Values from experiment

- AgNO3 (at 0.5 MHz, 293 K): static permittivity (experimental) 9
- PbMg0.25Nb0.5Ti0.25O3 (ceramic, 33 component, along poling direction): static permittivity (experimental) 2100